Laboratory data

composition	unit cell (experimental)
Mn5C2 (Mn5C2 type)	b = 4.58 Å
Al4Cr (P63/mmc, μ, hexagonal)	c = 24.8 Å
AgAl11O17 (P63/mmc, powder, beta-alumina, 573 K)	a = 5.6 Å, c = 22.55 Å
Ba2Pb (oP12)	a = 8.78 Å, b = 5.75 Å, c = 10.69 Å
Pu2O2S (P-3m1, Ce2O3 type)	a = 3.93 Å, c = 6.77 Å
CsMgF3 (R-3m, 9L perovskite, BaRuO3 type, metastable high-pressure form I)	a = 6.16 Å, c = 22.13 Å
K2Np(SeO3)2(HSeO3)2(H2O) (P4/mnc)	a = 12.66 Å, c = 10.21 Å
Tb2Fe17C3	a = 8.67 Å, c = 12.64 Å